formula, source, linear thermal expansion coefficient [10⁻⁶/K]
"Cr (approximate, 298 K)", experimental, 7
"RbHSO4 (along b, 300 K)", experimental, 33
MoSi2 (293 to 1673 K), experimental, 7.8
Co (293 to 473 K), experimental, 13.1
"Al2O3 (ceramic, 99% purity)", experimental, 7.4
Na (100 K), experimental, 45.7
Mo (293 to 1273 K), experimental, 5.75
"ThO2 (powder, average lattice expansion, along a)", experimental, 9.67
"LiF (Fm-3m, NaCl type, mean coefficient on heating, labelled alpha-1000)", experimental, 46
U (273 to 373 K), experimental, 15.3
"SiO2 (amorphous, fused silica fiber)", experimental, 0.54
"LiYF4 (I41/a, scheelite, along a)", experimental, 13
Eu (bcc), experimental, 32
"Al6Si2O13 (Pbam, mullite, 293 to 1673 K)", experimental, 4.5
"TiO2 (in the basal plane, 1273 K)", experimental, 8.8
"MgSiO3 (perovskite, along a, 77 to 298 K)", experimental, 8.4
Fe (293 K), experimental, 11.58
AgCl, experimental, 31.36
Ti (300 K), experimental, 8.48
Ni (873 K), experimental, 18
"Si3N4 (β, derivative of quadratic fit to lattice parameters, along c, 293 K)", experimental, 1.955
"Ti (polycrystal, commercially pure, ASTM grade 4, 143 to 293 K)", experimental, 5.9
W (200 K), experimental, 3.97
Al2O3 (hexagonal), experimental, 8.4
"GaN (α, in the basal plane, 300 K)", experimental, 5
"Al2O3 (ceramic, sintered grade, density 3.9 g/cm3)", experimental, 6
"Pu (monoclinic, 293 K)", experimental, 54.99
"C (P63/mmc, graphite, along c, 293 K)", experimental, 27
"Sr0.70Nd0.30CoO3 (in air, oxygen-deficient (O3-delta), 1073 to 1273 K)", experimental, 31.5
"Pu (α, monoclinic, average)", experimental, 55
BeAl2O4 (alexandrite), experimental, 6.3
"Co (mean coefficient, 673 K)", experimental, 15.7